Measurements on K3Fe(CN)6 (298 K) yield a standard entropy of 426 J/(mol K). By experiment, one obtains for PbCl2 (298 K) a standard entropy of 136 J/(mol K).